Values from experiment

Task: give the experimental result for Hf2SnC (polycrystal).
Answer: Vickers hardness 3.8 GPa

Q: What Vickers hardness has been measured for LaB6 ((001) face, Meyer hardness, 1.08 HV, load about 2 N)?
A: 23.22 GPa.

Task: give the experimental result for Al2O3 (ceramic, sintered, 99.7 wt% pure).
Answer: Vickers hardness 26.5 GPa

Task: give the experimental result for TiB2 (ceramic, hot-pressed at 1650 C, 94.4% dense, 1173 K).
Answer: Vickers hardness 7.2 GPa

Task: give the experimental result for Al2O3.
Answer: Vickers hardness 23 GPa

Q: What Vickers hardness has been measured for (Na2O)0.25(B2O3)0.75 (amorphous, annealed glass, batch composition, load 245 mN, 293 K)?
A: 4.2 GPa.

Task: give the experimental result for Si3N4 (γ).
Answer: Vickers hardness 35.3 GPa

Q: What Vickers hardness has been measured for NbC (approximate)?
A: 17 GPa.

Task: give the experimental result for MgCaSi2O6 (diopside, load 0.98 N).
Answer: Vickers hardness 7.7 GPa

Q: What Vickers hardness has been measured for V (Im-3m, bcc)?
A: 0.628 GPa.

Task: give the experimental result for C (Fd-3m, diamond).
Answer: Vickers hardness 96 GPa

Q: What Vickers hardness has been measured for V (bcc, Meyer hardness, 1.08 HV, load about 2 N)?
A: 0.864 GPa.

Task: give the experimental result for Al2O3 (ceramic).
Answer: Vickers hardness 23.7 GPa

Task: give the experimental result for Ti3AlC2 (polycrystal, 97.23 wt% pure, spark plasma sintered).
Answer: Vickers hardness 5.26 GPa

Task: give the experimental result for TiB2 (ceramic, load 5 N, fine-grained, sintered 1200 C at 4 GPa, 1-3% porosity, 1173 K).
Answer: Vickers hardness 9.1 GPa

Task: give the experimental result for W.
Answer: Vickers hardness 2.75 GPa

Q: What Vickers hardness has been measured for KBr (Fm-3m, NaCl structure)?
A: 0.13 GPa.

Q: What Vickers hardness has been measured for CaF2 (Fm-3m, fluorite, microhardness)?
A: 1.9 GPa.

Q: What Vickers hardness has been measured for ZrO2 (polycrystal)?
A: 12 GPa.

Task: give the experimental result for MoSi2 (polycrystal, as-received, load 1000 mN).
Answer: Vickers hardness 11.27 GPa

Task: give the experimental result for Al3Fe (630 K).
Answer: Vickers hardness 5.7 GPa

Task: give the experimental result for SiC (ceramic, 2.5 wt% AlN additive, hot pressed 2200 C, mixed polytypes).
Answer: Vickers hardness 22.9 GPa

Q: What Vickers hardness has been measured for Al2O3 (sapphire)?
A: 22.5 GPa.

Q: What Vickers hardness has been measured for TiC (873 K)?
A: 6.8 GPa.